Laboratory data

composition, source, elastic constant C11 [GPa]
"Si (cubic, adiabatic, 298 K)", experimental, 166
"Si (diamond structure, 298 K)", experimental, 165.77
Nb (300 K), experimental, 245.6
"Ni2SiO4 (olivine, 298 K)", experimental, 340
BaSO4 (barytes), experimental, 88.9
"Cu0.926Al0.074 (α, adiabatic, 298 K)", experimental, 165
"NH4I (Fm-3m, NaCl structure)", experimental, 24.48
Nd (dhcp), experimental, 54.82